Experimental results

According to lab measurements, CuCr2S3Cl (spinel) has a Curie temperature of 218 K. In the laboratory, Dy0.7Er0.3Al2 (listed as T_C or temperature of peak magnetocaloric effect) shows a Curie temperature of 48 K. According to lab measurements, Ni50Mn25Ga20Fe5 (austenite) has a Curie temperature of 396 K. According to lab measurements, U2N2Te (tetragonal) has a Curie temperature of 75 K. In the laboratory, UMn2Ge2 (I4/mmm, ThCr2Si2 type, Mn sublattice order) shows a Curie temperature of 380 K. In the laboratory, Ca2CrMoO6 shows a Curie temperature of 148 K. In the laboratory, Gd2Fe17N2.4 (R-3m, Th2Zn17 type) shows a Curie temperature of 758 K. In the laboratory, Y2Co17 (P63/mmc, Th2Ni17 type) shows a Curie temperature of 1180 K. In the laboratory, Fe0.945Pd0.055 shows a Curie temperature of 1030 K. According to lab measurements, Pr0.7Ca0.3MnO3 (film, approximate, onset of steep magnetization rise at 500 Oe, film on MgO) has a Curie temperature of 130 K. In the laboratory, Fe2F5(H2O)2 (inverse weberite) shows a Curie temperature of 48 K. In the laboratory, Ni65Pd16Fe19 (polycrystal) shows a Curie temperature of 775 K. According to lab measurements, Ho (P63/mmc, to ferromagnetic spiral from helical antiferromagnet) has a Curie temperature of 20 K. In the laboratory, Ga0.937Mn0.063N (P63mc, film, wurtzite, approximate, from maximum of dM/dT at 500 Oe) shows a Curie temperature of 8 K. In the laboratory, La0.7Nd0.3Fe11.2Si1.8 (Fm-3c, NaZn13 type) shows a Curie temperature of 207 K. According to lab measurements, Ni0.875Cr0.125 has a Curie temperature of 11 K.